| Compound | E_g (eV) |
|---|---|
| LaFe0.5Mo0.5O3 | 2.03 |
| LaNb₃O₉ | 3.22 |